Laboratory data

## Tb0.4Gd0.6Al2 (average per rare-earth atom)
Experimental results
effective paramagnetic moment: 8.69 μB

## HoH2 (apparent moment at ordinary temperatures, for Ho)
Experimental results
effective paramagnetic moment: 9.9 μB

## ZrMn2Zn20 (Fd-3m, fit over 100-300 K, for Mn)
Experimental results
effective paramagnetic moment: 0.68 μB

## CuCl2 (for Cu)
Experimental results
effective paramagnetic moment: 1.97 μB

## RbO2 (tetragonal, per O2- superoxide ion, for O)
Experimental results
effective paramagnetic moment: 1.89 μB

## EuOs4Sb12 (filled skutterudite, for Eu)
Experimental results
effective paramagnetic moment: 7.3 μB

## LiGdO2 (for Gd)
Experimental results
effective paramagnetic moment: 7.7 μB

## ErAl1.76Ni0.24 (for Er)
Experimental results
effective paramagnetic moment: 9.87 μB